Laboratory data

- CsLa2(NH2)7: unit cell (lab-measured) a = 10.41 Å, b = 15.16 Å, c = 13.71 Å
- Al72Ni20Co8 (decagonal quasicrystal, period along tenfold axis, rounded, along c): unit cell (lab-measured) c = 4 Å
- Zn3V2TeO10 (monoclinic): unit cell (lab-measured) a = 5.26 Å, b = 30.53 Å, c = 5.51 Å
- NaZr2P3O12 (powder, NASICON (NZP) type): unit cell (lab-measured) a = 8.8 Å, c = 22.8 Å
- Cu5Cd8 (I-43m, gamma-brass type): unit cell (lab-measured) a = 9.59 Å
- Fe0.944O (Fm-3m, NaCl type): unit cell (lab-measured) a = 4.3 Å
- YBa1.8Eu0.2Cu3O7 (nominal composition): unit cell (lab-measured) a = 3.83 Å, b = 3.88 Å, c = 11.64 Å
- Ca4Si3O9(OH)2 (foshagite, MDO1 polytype, A-1 setting, alpha = gamma = 90 deg): unit cell (lab-measured) a = 10.32 Å, b = 7.36 Å, c = 14.07 Å
- Pr (Fm-3m, fcc, 298 K): unit cell (lab-measured) a = 5.16 Å
- K1.7Na0.3ZrSi6O15 (dalyite): unit cell (lab-measured) a = 7.37 Å, b = 7.73 Å, c = 6.91 Å
- KMgF3 (perovskite, pseudocubic one-formula cell): unit cell (lab-measured) a = 3.97 Å
- CdBr2 (hexagonal): unit cell (lab-measured) a = 3.95 Å, c = 18.67 Å
- NiAs (P63/mmc, NiAs type): unit cell (lab-measured) a = 3.6 Å, c = 5.01 Å
- TaBr5 (orthorhombic): unit cell (lab-measured) b = 12.92 Å
- Zr (P63/mmc, α-hcp, along a): unit cell (lab-measured) a = 3.23 Å
- Y6O5F8 (6F orthorhombic fluorite superstructure): unit cell (lab-measured) b = 33 Å